SeCl4 (298 K) was studied experimentally, and its standard entropy equals 194.56 J/(mol K). As measured, Th (298 K) is found to have a standard entropy of 51.8 J/(mol K). Pr (298 K) was studied experimentally, and its standard entropy equals 73.91 J/(mol K). As measured, Ni(OH)2 is found to have a standard entropy of 80 J/(mol K). As measured, Co (α, 298.15 K) is found to have a standard entropy of 30.067 J/(mol K). S (monoclinic, 298.15 K) was studied experimentally, and its standard entropy equals 32.75 J/(mol K). As measured, Be (298 K) is found to have a standard entropy of 9.4 J/(mol K). As measured, CaWO4 (scheelite, 298 K) is found to have a standard entropy of 126.4 J/(mol K). As measured, TiO2 (P42/mnm, rutile, 298.15 K) is found to have a standard entropy of 49.92 J/(mol K). I2 (298 K) was studied experimentally, and its standard entropy equals 116.5 J/(mol K). As measured, VI3 (hexagonal, 298 K) is found to have a standard entropy of 202.9 J/(mol K). As measured, CuSO4 (298 K) is found to have a standard entropy of 113.1 J/(mol K). As measured, Dy2O3 (α cubic) is found to have a standard entropy of 150 J/(mol K). BeF2 (quartz, 298 K) was studied experimentally, and its standard entropy equals 53.35 J/(mol K). GaAs (cubic) was studied experimentally, and its standard entropy equals 64 J/(mol K). As measured, FeS (298 K) is found to have a standard entropy of 60 J/(mol K). Zr (298 K) was studied experimentally, and its standard entropy equals 38.9 J/(mol K). As measured, Se (P3121, trigonal (metallic form), 298 K) is found to have a standard entropy of 42.44 J/(mol K). Rh (cubic, 298 K) was studied experimentally, and its standard entropy equals 32 J/(mol K). Fe0.945O (cubic, 298 K) was studied experimentally, and its standard entropy equals 60.1 J/(mol K). As measured, Na3PO4(H2O)12 (trigonal, 298 K) is found to have a standard entropy of 660 J/(mol K). As measured, GeSe2 (orthorhombic) is found to have a standard entropy of 113 J/(mol K). As measured, ZnSO4(H2O)6 (298 K) is found to have a standard entropy of 364 J/(mol K). Fe3Se4 (298 K) was studied experimentally, and its standard entropy equals 279.78 J/(mol K). As measured, As (α, grey metallic, 298.15 K) is found to have a standard entropy of 35.1 J/(mol K). Ba3(AsO4)2 (298.15 K) was studied experimentally, and its standard entropy equals 309.6 J/(mol K). As measured, Ca(IO3)2(H2O)6 is found to have a standard entropy of 451.87 J/(mol K). SnF4 (298.15 K) was studied experimentally, and its standard entropy equals 115 J/(mol K). MnS2 (cubic, 298 K) was studied experimentally, and its standard entropy equals 99.9 J/(mol K). As measured, Fe(OH)2 (trigonal) is found to have a standard entropy of 92 J/(mol K). Cr23C6 (298.15 K) was studied experimentally, and its standard entropy equals 610 J/(mol K). As measured, FeAsS (arsenopyrite, 298 K) is found to have a standard entropy of 68.5 J/(mol K).